Values from experiment

GeSe | measured | band gap 1.1 eV
HgGa2Se4 (I-4, thiogallate, indirect, optical, 300 K) | measured | band gap 1.79 eV
AgBr | measured | band gap 2.69 eV
CdS (F-43m, zincblende) | measured | band gap 2.55 eV
LaMnO3 (approximate value) | measured | band gap 1.1 eV
SiC (P63mc, 8H, exciton energy gap, exciton binding energy not added, 4.2 K) | measured | band gap 2.8 eV
GaSb (F-43m, zincblende, direct, 4 K) | measured | band gap 0.81 eV
ZnTe (300 K) | measured | band gap 2.25 eV
AgSbS2 (photoconductivity, 85 K) | measured | band gap 2.06 eV
ZnS (P63mc, wurtzite, direct, 298 K) | measured | band gap 3.9 eV
GaP (indirect, 300 K) | measured | band gap 2.26 eV
AgGaS2 (tetragonal chalcopyrite, direct, approximate) | measured | band gap 2.6 eV